Experimental results

Measurements on ZnSe (cubic) yield an electron mass of 0.17 m_e.
Measurements on ZnO (P63mc, wurtzite, polaron mass) yield an electron mass of 0.29 m_e.
By experiment, one obtains for PbTe (Fm-3m, NaCl-type, transverse) an electron mass of 0.022 m_e.
By experiment, one obtains for ZnSe (F-43m, zincblende, 300 K) an electron mass of 0.14 m_e.
By experiment, one obtains for InAs (direct-gap conduction band edge) an electron mass of 0.026 m_e.
By experiment, one obtains for SnO2 (film, n-type, up to 2e20 electrons per cm3) an electron mass of 0.3 m_e.
By experiment, one obtains for BaO (polaron, 500 to 700 K) an electron mass of 0.86 m_e.
By experiment, one obtains for SiC (P63mc, film, 2e+14 carriers per cm³, 4H, n-type epitaxial layer, along M-Gamma) an electron mass of 0.58 m_e.